[measured] YVO4 (I41/amd, zircon, shorter of two R-O distances, for Y-O): bond length = 2.291 Å